| composition | Poisson's ratio, experimental |
|---|---|
| SiO2 (amorphous, optical fibre glass) | 0.17 |
| ZnSe (F-43m) | 0.31 |
| B2O3 (amorphous, 298 K) | 0.29 |
| MgF2 (polycrystal, hot pressed) | 0.27 |
| CaO (isotropic average from elastic moduli, 600 K) | 0.21 |
| MoC (sample density 7.60 g/cm3, not fully dense, 298 K) | 0.2 |
| Gd3Sc2Ga3O12 (Ia-3d, garnet, Cr and Nd co-doped) | 0.28 |
| AlN (P63mc, ceramic, wurtzite) | 0.23 |